Laboratory data

compound & method & thermal conductivity [W/(m K)] \\
\hline
Rh (smoothed fit to data, 200 K) & experiment & 156 \\
Tl (473 K) & experiment & 45 \\
BN (ceramic, hexagonal) & experiment & 33 \\
Al2O3 (ceramic, 99.8% alumina, average of commercial grades) & experiment & 30 \\
NaCl (rocksalt, 300 K) & experiment & 6.5 \\
Pb0.96Cd0.04Se (polycrystal, lattice part, n-type, 1% Sb doped, 873 K) & experiment & 0.48 \\
Pt (1273 K) & experiment & 90 \\
Tl9BiTe6 (I4/mcm, tetragonal, Tl5Te3 type, 298 K) & experiment & 0.5 \\
AlN (P63mc, wurtzite, 1000 K) & experiment & 50 \\
U (α, 700 K) & experiment & 36 \\
C (pyrolytic graphite, parallel to deposition surface, in the basal plane) & experiment & 250 \\
Mg (293 K) & experiment & 172 \\
Cd (at either 0 C or 20 C, in the basal plane, 273 to 293 K) & experiment & 105 \\
ZnSb (undoped, 298 K) & experiment & 1 \\
MgO (Fm-3m, periclase, 400 K) & experiment & 43 \\
Pb (373 K) & experiment & 33 \\
C (polycrystal, diamond, mean grain size 7 um) & experiment & 1800 \\
Al6Si2O13 (ceramic, mullite, corrected to zero porosity, 1473 K) & experiment & 3.8 \\
Ta (bcc, 300 K) & experiment & 57 \\
SiC (whisker) & experiment & 100 \\
Ag (over 99.98% pure, 373.15 K) & experiment & 416 \\
Ba8Ga16Sn30 (Pm-3n, clathrate-I, p-type, 298 K) & experiment & 0.4 \\
Al2O3 (ceramic, 99% pure) & experiment & 20 \\
ThO2 (ceramic, 1673 K) & experiment & 2.5 \\